composition, source, piezoelectric coefficient d15 [pC/N]
Pb(Zn0.3333Nb0.6667)0.92Ti0.08O3 ([001]C-poled), lab-measured, 159
PbTiO3 (tetragonal), lab-measured, 61
NH4B5O8(H2O)4, lab-measured, 6.7
AlN (hexagonal), lab-measured, 4
LiNbO3, lab-measured, 65.36
"BaTiO3 (ceramic, poled ceramic)", lab-measured, 270
"K0.562Na0.438Nb0.768Ta0.232O3 (perovskite, domain-engineered, poled along [001], 298 K)", lab-measured, 45
"PbMg0.2233Nb0.4467Ti0.33O3 (rhombohedral, single domain state)", lab-measured, 4100
KNbO3 (orthorhombic), lab-measured, 215
"CaBi4Ti4O15 (ceramic, bismuth layer (Aurivillius), Mn-modified, 298 K)", lab-measured, 9
BaTiO3 (tetragonal (4mm)), lab-measured, 392
Ba2NaNb5O15 (296 K), lab-measured, 42